Values from experiment

As measured, MgSiO3 (P21/c, low-clinoenstatite, 298 K) is found to have a formation enthalpy of -1544.2 kJ/mol. HgO (red form, 298.15 K) was studied experimentally, and its formation enthalpy equals -90.7 kJ/mol. TiC was studied experimentally, and its formation enthalpy equals -180 kJ/mol. As measured, PrO2 is found to have a formation enthalpy of -959.8 kJ/mol. As measured, H3PO4 (monoclinic, 298 K) is found to have a formation enthalpy of -1266.9 kJ/mol. As measured, Cd2Na (γ) is found to have a formation enthalpy of -35 kJ/mol. As measured, FeCl2 (298 K) is found to have a formation enthalpy of -340.9 kJ/mol. As measured, PbMoO4 (tetragonal, 298 K) is found to have a formation enthalpy of -1053.1 kJ/mol. AgF (298 K) was studied experimentally, and its formation enthalpy equals -202.9 kJ/mol. As measured, Cs2UO4 (weighted average of three determinations, 298.15 K) is found to have a formation enthalpy of -1928 kJ/mol. As measured, Bi2S3 (bismuthinite, 298 K) is found to have a formation enthalpy of -135.2 kJ/mol. As measured, Ni0.1Pt0.9 (298 K) is found to have a formation enthalpy of -3.188 kJ/mol. Ba(OH)2 (298 K) was studied experimentally, and its formation enthalpy equals -941.4 kJ/mol. As measured, CuS (P63/mmc, covellite, 298 K) is found to have a formation enthalpy of -53.1 kJ/mol. SiC (298 K) was studied experimentally, and its formation enthalpy equals -71.902 kJ/mol. As measured, WO2 (298 K) is found to have a formation enthalpy of -560.7 kJ/mol. As measured, Hg3O2SO4 (schuetteite, 298.15 K) is found to have a formation enthalpy of -932.4 kJ/mol. V2O3 (298 K) was studied experimentally, and its formation enthalpy equals -1210 kJ/mol. As measured, Zn3(PO4)2(H2O)4 (α-hopeite, 298 K) is found to have a formation enthalpy of -4102 kJ/mol. PtBr2 (298 K) was studied experimentally, and its formation enthalpy equals -80 kJ/mol. VC (Fm-3m, NaCl type, 298 K) was studied experimentally, and its formation enthalpy equals -101.7 kJ/mol. As measured, Pb3O4 (minium, 298 K) is found to have a formation enthalpy of -718 kJ/mol. As measured, Cu2O (298 K) is found to have a formation enthalpy of -170.4 kJ/mol. Na2K (P63/mmc, C14 (MgZn2 type)) was studied experimentally, and its formation enthalpy equals -1.82 kJ/mol. As measured, La2Te3 (298 K) is found to have a formation enthalpy of -724 kJ/mol. As measured, CdGa2O4 (298 K) is found to have a formation enthalpy of -1355 kJ/mol. NaNH2 (298.15 K) was studied experimentally, and its formation enthalpy equals -123.8 kJ/mol. As measured, Na2SO4 (α, rhombic, 298 K) is found to have a formation enthalpy of -1388 kJ/mol. Ti2O3 (s-A, 298 K) was studied experimentally, and its formation enthalpy equals -1520.8 kJ/mol. MgH2 (mean of calorimetric and van't Hoff values) was studied experimentally, and its formation enthalpy equals -76.1 kJ/mol. Cr23C6 (cubic, 298 K) was studied experimentally, and its formation enthalpy equals -328.4 kJ/mol. As measured, Zr(HPO4)2(H2O) (298 K) is found to have a formation enthalpy of -3463.7 kJ/mol.